Al4Si4O10(OH)8 (dickite) | experimental | unit cell a = 5.15 Å, b = 8.95 Å, c = 14.42 Å